compound & method & unit cell \\
\hline
Na3.76K0.24Ca0.11Mn0.03Nb2.76Ti1.18O2.80(OH)1.20Si8O24(H2O)8 (nenadkevichite) & experiment & a = 7.41 Å, b = 14.2 Å, c = 7.15 Å \\
OsP2 (loellingite, 298 K) & experiment & b = 5.902 Å \\
Nb2C (close-packed hexagonal) & experiment & a = 3.13 Å, c = 4.96 Å \\
Rh0.654Ru0.346 (α, annealed at 1700 °C, coexisting with ε phase) & experiment & a = 3.807 Å \\
Bi2Sr2CaCu2O8.135 (film, 1.4e+21 carriers per cm³, underdoped; oxygen content inferred from Tc) & experiment & c = 30.87 Å \\
Pr (Im-3m, β, bcc, high-temperature phase, above 798 C) & experiment & a = 4.13 Å \\
PbSc3B (Pm-3m, antiperovskite) & experiment & a = 4.622 Å \\
Co2MnSi (bulk) & experiment & a = 5.654 Å \\
BaKPO4 (β-K2SO4 type) & experiment & a = 7.709 Å, b = 5.663 Å, c = 9.972 Å \\
NdN (Fm-3m, NaCl type, structure type probable) & experiment & a = 5.14 Å \\
CaZn13 (cF112) & experiment & a = 12.15 Å \\
Bi2NiMnO6 (monoclinic, pseudocubic cell, bulk) & experiment & a = 3.877 Å \\
KCoF3 (perovskite, cubic perovskite cell) & experiment & a = 4.08 Å \\
ReN0.4 (L'1) & experiment & a = 3.93 Å \\
Ge0.5Cu0.5As0.5Se1.5 (polycrystal, tetragonal) & experiment & a = 3.94 Å, c = 5.48 Å \\
YbB4 (P4/mbm, tetragonal, UB4 type) & experiment & a = 7.01 Å, c = 4 Å \\
Cu4Ti3 (tetragonal) & experiment & a = 3.13 Å, c = 19.94 Å \\
Ti5Ga3 (I4/mcm, D8_m (W5Si3 type)) & experiment & c = 5.054 Å \\
Al4La (orthorhombic, precipitate in Ti alloy) & experiment & a = 4.434 Å, b = 13.148 Å, c = 10.125 Å \\
Pb2Ni3S2 (R-3m, shandite) & experiment & a = 5.591 Å, c = 13.579 Å \\
CaZn5 (P6/mmm, D2d) & experiment & a = 5.39 Å, c = 4.22 Å \\
K6P6O18(Te(OH)6)2(H2O)3 (R-3c) & experiment & a = 13.084 Å, c = 34.8 Å \\
LiGe (I41/a) & experiment & a = 9.75 Å, c = 5.78 Å \\
GaHf & experiment & a = 9.171 Å, b = 8.503 Å, c = 5.648 Å \\